composition, source, band gap [eV]
"CsHgGdSe3 ((010) face, orthorhombic)", lab-measured, 2.5
"Bi2Te3 (tetradymite-type, 300 K)", lab-measured, 0.1
Se (direct), lab-measured, 1.8
"InP (F-43m, zincblende, 0 K)", lab-measured, 1.4
"CdTe (zincblende, direct, 300 K)", lab-measured, 1.6
Ga0.86In0.14As (300 K), lab-measured, 1.1
"GaAs (direct, 0 K)", lab-measured, 1.6
SnO2, lab-measured, 3.6
CdSb (orthorhombic), lab-measured, 0.5
Sm2Ti2S2O5, lab-measured, 2.0
InP (300 K), lab-measured, 1.4
"BN (cubic, indirect, approximate value, X-ray emission spectroscopy)", lab-measured, 6.0
"Xe (solid, from Wannier series limit, n=2 and 3 lines, optical exciton series)", lab-measured, 9.3
"GaAs (F-43m, sphalerite, 298 K)", lab-measured, 1.4
"K3Sb (hexagonal, n-type photocathode)", lab-measured, 1.1
"ZnO (P63mc, wurtzite, bulk)", lab-measured, 3.4